## Co0.7Ni0.3 (polycrystal, ferromagnetic region, for Co, 1045 to 1172 K)
Lab-measured results
activation energy of diffusion: 287 kJ/mol

## V3Ga (polycrystal, for V, 1298 to 1449 K)
Lab-measured results
activation energy of diffusion: 415 kJ/mol

## NaF (above 960 C, for F)
Lab-measured results
activation energy of diffusion: 132 kJ/mol

## Fe (for Ni)
Lab-measured results
activation energy of diffusion: 280 kJ/mol

## Fe (fcc, for Fe)
Lab-measured results
activation energy of diffusion: 284 kJ/mol

## Zn (for Au, along c, 588 to 688 K)
Lab-measured results
activation energy of diffusion: 124 kJ/mol

## CrFeCoNi (fcc, tracer diffusion, for Ni)
Lab-measured results
activation energy of diffusion: 253 kJ/mol

## Ni (polycrystal, for Nd, 973 to 1373 K)
Lab-measured results
activation energy of diffusion: 250 kJ/mol

## Fe0.703Ni0.297 (polycrystal, for W)
Lab-measured results
activation energy of diffusion: 324 kJ/mol

## Ti (P63/mmc, hcp, for C)
Lab-measured results
activation energy of diffusion: 174 kJ/mol

## FeOOH (goethite, 3He, sample 111.4, for He)
Lab-measured results
activation energy of diffusion: 163 kJ/mol

## Cu0.972Al0.028 (polycrystal, for Cu, 1073 to 1313 K)
Lab-measured results
activation energy of diffusion: 201 kJ/mol

## Ni0.515Co0.485 (for Co, 1172 to 1465 K)
Lab-measured results
activation energy of diffusion: 252 kJ/mol

## Cu (for Cu)
Lab-measured results
activation energy of diffusion: 197 kJ/mol

## Fe (γ, for C)
Lab-measured results
activation energy of diffusion: 138 kJ/mol

## Ta (0.2-4.3 at.% H, for H, 250 to 573 K)
Lab-measured results
activation energy of diffusion: 14 kJ/mol

## Fe3O4 (magnetite, hydrothermal, 100 MPa water, for O, 773 to 1073 K)
Lab-measured results
activation energy of diffusion: 188 kJ/mol

## Tl (Im-3m, β, for Tl, 510 to 550 K)
Lab-measured results
activation energy of diffusion: 80 kJ/mol

## Pd (for H, 473 to 1548 K)
Lab-measured results
activation energy of diffusion: 22 kJ/mol

## ZrSiO4 (I41/amd, zircon, 4He, natural, radiation dose 1.2e16 alpha/g, for He, along c)
Lab-measured results
activation energy of diffusion: 168 kJ/mol

## Fe (Im-3m, bcc, paramagnetic state, for Fe)
Lab-measured results
activation energy of diffusion: 251 kJ/mol

## Fe0.75Pt0.25 (polycrystal, for Pt, 1053 to 1693 K)
Lab-measured results
activation energy of diffusion: 265 kJ/mol

## Fe (for Mn, 973 to 1033 K)
Lab-measured results
activation energy of diffusion: 234 kJ/mol

## Cu (for Fe, 993 to 1333 K)
Lab-measured results
activation energy of diffusion: 213 kJ/mol